Values from experiment

According to lab measurements, Ga0.39In0.61As0.85P0.15 (film, 3.2e+15 carriers per cm³, vapour-phase epitaxy, 300 K) has an electron mobility of 7900 cm²/(V s). In the laboratory, CdS (298 K) shows an electron mobility of 300 cm²/(V s). In the laboratory, MgIn2O4 (Fd-3m, film, 2.1e+21 carriers per cm³, spinel, degenerate n-type epitaxial film with grain boundaries and dislocations, Hall) shows an electron mobility of 14 cm²/(V s). According to lab measurements, Ge (Fd-3m, diamond structure, guide value for pure material, 298 K) has an electron mobility of 3800 cm²/(V s). According to lab measurements, Sn (Fd-3m, α (grey tin), approximate, 298 K) has an electron mobility of 1400 cm²/(V s). According to lab measurements, ZnO (film, 8e+19 carriers per cm³, n-type, epitaxial on c-plane sapphire, pulsed laser deposited) has an electron mobility of 20 cm²/(V s). In the laboratory, GaAs0.73P0.27 (film, undoped epitaxial layer, n about 5e15 to 1e16 cm-3, Hall, 298 K) shows an electron mobility of 4900 cm²/(V s). According to lab measurements, WO3 (approximate value, 298 K) has an electron mobility of 10 cm²/(V s). In the laboratory, GaSe (hexagonal, Bridgman-grown) shows an electron mobility of 70 cm²/(V s). According to lab measurements, FeSi2 (film, β, maximum, MBE-grown film, 65 K) has an electron mobility of 3800 cm²/(V s). In the laboratory, GaAs (300 K) shows an electron mobility of 9340 cm²/(V s). In the laboratory, GaAs (undoped, 300 K) shows an electron mobility of 8800 cm²/(V s). In the laboratory, Bi2S3 (Pnma, polycrystal, 3.4e+17 carriers per cm³, orthorhombic, n-type, doped with 0.5 wt% NbCl5, Hall, 298 K) shows an electron mobility of 90 cm²/(V s). According to lab measurements, Al0.5Ga0.5Sb (film, 4.1e+17 carriers per cm³, n-type, Te-doped, in the dark, Hall, 300 K) has an electron mobility of 119 cm²/(V s). In the laboratory, Si (intrinsic, approximate value, 300 K) shows an electron mobility of 1500 cm²/(V s). In the laboratory, Cd0.23Hg0.77Te (film, 4e+17 carriers per cm³, n-type, grown by MBE, 300 K) shows an electron mobility of 2000 cm²/(V s). In the laboratory, Ti0.92Nb0.08O2 (I41/amd, film, anatase, approximate, polycrystalline with lower crystallinity, carrier density 2.3-4.0e20 cm-3, Hall) shows an electron mobility of 2 cm²/(V s). In the laboratory, ZnO (P63mc, film, 2.5e+18 carriers per cm³, wurtzite, n-type, Ni-doped, on Si, Hall, 298 K) shows an electron mobility of 108 cm²/(V s). According to lab measurements, CdS (P63mc, wurtzite, approximate) has an electron mobility of 400 cm²/(V s). In the laboratory, ZnO (6.6e+17 carriers per cm³, hexagonal, hydrothermal, n-type, in the basal plane, Hall) shows an electron mobility of 80 cm²/(V s). According to lab measurements, Al0.48In0.52As (weak doping limit, 300 K) has an electron mobility of 800 cm²/(V s). According to lab measurements, SiC (P63mc, film, 1e+16 carriers per cm³, 4H, n-type epitaxial layer, along c, Hall, 300 K) has an electron mobility of 950 cm²/(V s). In the laboratory, NbO2 (low-temperature phase (distorted rutile), polaron, along c, drift, 300 K) shows an electron mobility of 0.068 cm²/(V s). In the laboratory, CeO1.992 (Fm-3m, fluorite, oxygen-deficient, small polaron hopping, 1273 K) shows an electron mobility of 0.0081 cm²/(V s). In the laboratory, InAs (F-43m, zincblende, low doping, about 1e15 cm-3, 298 K) shows an electron mobility of 33000 cm²/(V s). According to lab measurements, Si (lightly doped or intrinsic, 298 K) has an electron mobility of 1350 cm²/(V s). According to lab measurements, SiC has an electron mobility of 900 cm²/(V s). According to lab measurements, ZnO (P63mc, film, 8.3e+20 carriers per cm³, wurtzite, heavily Ga-doped, n-type, O2 flow 10 sccm, Hall) has an electron mobility of 27 cm²/(V s). According to lab measurements, GaN (film, NH3-MBE layer on freestanding GaN, dislocation density 2e6 cm-2, 298 K) has an electron mobility of 1260 cm²/(V s). In the laboratory, SiC (P63mc, 1e+17 carriers per cm³, 6H, 600 K) shows an electron mobility of 55 cm²/(V s). In the laboratory, Pb0.83Sn0.17Te (film, 2.5e+17 carriers per cm³, n-type, on mica, Hall, 77 K) shows an electron mobility of 14300 cm²/(V s). In the laboratory, V2O5 (along c, Hall, 298 K) shows an electron mobility of 0.2 cm²/(V s).